Values from experiment

According to lab measurements, CaF2 (Fm-3m, fluorite) has a density of 3.2 g/cm³.

According to lab measurements, Mg has a density of 1.725 g/cm³.